Experiments find that HBr (solid, triple point) has a melting point of -86.86 °C.

Experiment gives UB12 a melting point of 2235 °C.

Experiments find that CdGd2Te4 (I-43d, Th3P4 type, incongruent) has a melting point of 977 °C.

Experiments find that MgCl2 has a melting point of 712 °C.

Experiments find that CaB4O7 (P21/c) has a melting point of 987 °C.

Experiment gives PrZn (congruent) a melting point of 882 °C.

Experiments find that KHg3 has a melting point of 204 °C.

Experiment gives Fe2As a melting point of 931 °C.

Experiment gives CaLaF5 a melting point of 1400 °C.

Experiments find that Zr has a melting point of 1850 °C.

Experiments find that CaF2 (Fm-3m, CaF2 type) has a melting point of 1418 °C.

Experiment gives NH4Fe(SO4)2(H2O)12 (cubic) a melting point of 40 °C.

Experiments find that Ti has a melting point of 1660 °C.

Experiment gives H3OClO4 (Pnma, I) a melting point of 50 °C.

Experiment gives CaS a melting point of 2600 °C.

Experiment gives Nd6Ge3Se14 (hexagonal, incongruent) a melting point of 904 °C.

Experiment gives Be12Nb a melting point of 1700 °C.

Experiments find that N2H5NO3 (α) has a melting point of 70.71 °C.

Experiment gives NaSbSe2 a melting point of 740 °C.

Experiments find that BiBr has a melting point of 287 °C.

Experiment gives SiCl4 a melting point of -65 °C.

Experiment gives Cs3Lu(SO4)3 (incongruent) a melting point of 958 °C.

Experiment gives RbI3 (orthorhombic) a melting point of 190 °C.

Experiments find that GeTe (cubic) has a melting point of 725 °C.

Experiment gives Pt0.8234Ru0.1766 a melting point of 1833 °C.

Experiments find that ZnO has a melting point of 2000 °C.

Experiments find that ZrC has a melting point of 3472 °C.

Experiment gives BeO (approximate) a melting point of 2570 °C.

Experiments find that AgI (α) has a melting point of 552 °C.

Experiments find that LiVO3 (congruent, approximate) has a melting point of 618 °C.

Experiments find that GaAs (under 15 atm equilibrium vapour pressure) has a melting point of 1250 °C.

Experiment gives PuF6 (orthorhombic) a melting point of 52 °C.